## BaO (film, coating on metal, extrapolated to 0 K from linear high-temperature fit)
Experimental results
work function: 1.4 eV

## Pt (Richardson plot value, temperature dependence neglected)
Experimental results
work function: 5.32 eV

## Ni (approximate, surface state affects value)
Experimental results
work function: 4.91 eV

## W (average of widely scattered measurements)
Experimental results
work function: 4.63 eV

## Mo ((100) face, bcc)
Experimental results
work function: 4.3 eV

## Au (polycrystal, clean surface)
Experimental results
work function: 5.4 eV

## W (average of reported values)
Experimental results
work function: 4.54 eV

## Cr (mean of several measurements)
Experimental results
work function: 4.51 eV

## Ce (mean of literature values, surface cleanliness less certain)
Experimental results
work function: 2.88 eV

## Na (bcc, printed beside the (100) row; possibly polycrystalline or film, orientation mark not legible)
Experimental results
work function: 2.75 eV

## Pt (foil)
Experimental results
work function: 5.5 eV

## Al ((111) face, clean surface)
Experimental results
work function: 4.24 eV

## Th (Fm-3m, fcc)
Experimental results
work function: 3.41 eV

## Co3O4 (Fd-3m, spinel)
Experimental results
work function: 4.9 eV

## Nb ((113) face)
Experimental results
work function: 4.29 eV

## La (value at 0 K)
Experimental results
work function: 3.3 eV

## Cs
Experimental results
work function: 1.91 eV

## Mo (approximate value)
Experimental results
work function: 4.3 eV

## Ru
Experimental results
work function: 4.5 eV

## Hf (value at 0 K)
Experimental results
work function: 3.65 eV

## Ge (Fd-3m, diamond, intrinsic, 300 K)
Experimental results
work function: 4.4 eV

## Ta ((111) face, bcc)
Experimental results
work function: 4 eV

## Cu (measured in UHV)
Experimental results
work function: 4.55 eV

## LaB6
Experimental results
work function: 2.66 eV

## LuB6 (thermionic)
Experimental results
work function: 3 eV

## Cu (Fm-3m, fcc, thermal work function)
Experimental results
work function: 4.39 eV

## As
Experimental results
work function: 3.75 eV

## Cu (fcc)
Experimental results
work function: 4.4 eV

## ZrB2 (298 K)
Experimental results
work function: 3.74 eV

## Cs11O3 (approximate, from photoemission cutoff)
Experimental results
work function: 1.35 eV

## HoB6 (apparent (Richardson) work function)
Experimental results
work function: 3.42 eV

## Tb
Experimental results
work function: 3.09 eV